Reported measurements

Task: give the experimental result for CsAl(H2AsO4)2(HAsO4) (monoclinic).
Answer: unit cell a = 4.634 Å, b = 14.672 Å, c = 15.153 Å

Q: What unit cell has been measured for Sc0.75Fe1.25O3 (Ia-3, ceramic, Mn2O3 type (D5_3))?
A: a = 9.573 Å.